Values from experiment

Experiment gives CdS (for Cl, 1073 K) a diffusion coefficient of 3e-10 cm²/s.

Experiments find that Ti (P63/mmc, α, iodide Ti, for H, 950 K) has a diffusion coefficient of 2.6e-05 cm²/s.

Experiments find that NiMo6S8 (chemical diffusion coefficient, in aprotic electrolyte, for Ni, 300 K) has a diffusion coefficient of 1.7e-09 cm²/s.

Experiments find that Fe (for C, 1667 K) has a diffusion coefficient of 6e-06 cm²/s.

Experiment gives Fe (from pure Sn, for Sn, 1223 K) a diffusion coefficient of 9.7e-10 cm²/s.

Experiment gives Ag0.88Au0.12 (partial (intrinsic) coefficient in chemical gradient, for Ag, 898 K) a diffusion coefficient of 1.25e-11 cm²/s.

Experiment gives La0.2Ba0.8Co0.2Fe0.8O3 (ceramic, perovskite, chemical diffusion coefficient, oxygen-deficient (O3-delta), membrane in oxygen gradient, for O, 1223 K) a diffusion coefficient of 8.5e-06 cm²/s.

Experiments find that Ge (for Cu, 773 K) has a diffusion coefficient of 2.8e-05 cm²/s.

Experiment gives GaAs (Ga + 1% Zn source, surface concentration 1e19 cm-3, non-ideal profile, for Zn, 1273 K) a diffusion coefficient of 7e-11 cm²/s.

Experiment gives Pb (fcc, 2 at% Mg, for Mg, 523 K) a diffusion coefficient of 8.6e-10 cm²/s.

Experiment gives Zr (P63/mmc, polycrystal, α, slow component, grains less favourably oriented, for Co, 897.15 K) a diffusion coefficient of 8.4e-10 cm²/s.

Experiments find that CuI (γ, interdiffusion, about 5 mol% concentration difference, for Ag, 645 K) has a diffusion coefficient of 5.5e-06 cm²/s.

Experiments find that SiO2 (amorphous, film, low As concentration, in argon, for As, 1373 K) has a diffusion coefficient of 2.6e-16 cm²/s.

Experiments find that B (polycrystal, fine crystalline material, low-concentration range, under hydrogen, for Fe, 2308 K) has a diffusion coefficient of 5e-06 cm²/s.

Experiment gives Fe (γ, for C, 1373 K) a diffusion coefficient of 6.3e-07 cm²/s.

Experiments find that LaCoO3 (tracer diffusion, for O, 1073 K) has a diffusion coefficient of 2.41e-11 cm²/s.

Experiment gives Fe (Fm-3m, austenite, 0.88 wt% C in austenite, for C, 1273 K) a diffusion coefficient of 4.7e-07 cm²/s.

Experiment gives Ag (for Ag, 1020 K) a diffusion coefficient of 1.43e-10 cm²/s.

Experiment gives Ta (for H, 773 K) a diffusion coefficient of 5.4e-05 cm²/s.

Experiment gives Fe0.92Zn0.08 (Im-3m, α, chemical interdiffusion coefficient, for Zn, 1169 K) a diffusion coefficient of 2.35e-10 cm²/s.

Experiment gives Cd (4 at% Hg initial concentration, for Hg, 429 K) a diffusion coefficient of 2.6e-10 cm²/s.

Experiment gives Cu2S (for Se, 844 K) a diffusion coefficient of 1.1e-10 cm²/s.

Experiment gives Si (for Cu, 1373 K) a diffusion coefficient of 0.0001 cm²/s.

Experiments find that Si (for Ga, 1273 K) has a diffusion coefficient of 5e-14 cm²/s.

Experiment gives Fe (α, dilute solid solution, for Mo, 1073 K) a diffusion coefficient of 7e-12 cm²/s.

Experiments find that Pb (for Pb, 597 K) has a diffusion coefficient of 5.5e-10 cm²/s.

Experiment gives CdTe (for O, 473 K) a diffusion coefficient of 4e-10 cm²/s.

Experiments find that La0.9MnO3 (ceramic, tracer, bulk lattice component, for O, 1074 K) has a diffusion coefficient of 1.3e-14 cm²/s.

Experiment gives Zn (for Zn, along c, 628 K) a diffusion coefficient of 3e-09 cm²/s.

Experiments find that LiNi0.5Mn0.5O2 (film, apparent, during Li extraction, for Li) has a diffusion coefficient of 7.44e-14 cm²/s.

Experiment gives Fe (chemical diffusion, initial 35 at% Si, for Si, 1233 K) a diffusion coefficient of 7.5e-09 cm²/s.

Experiment gives Cr (polycrystal, bcc, volume diffusion part, grain boundary part subtracted, for Cr, 2058 K) a diffusion coefficient of 3.67e-09 cm²/s.